By experiment, one obtains for Cu (ambient conditions) a Grüneisen parameter of 1.99.
Measurements on Fe (from thermal expansion, compressibility and heat capacity) yield a Grüneisen parameter of 1.71.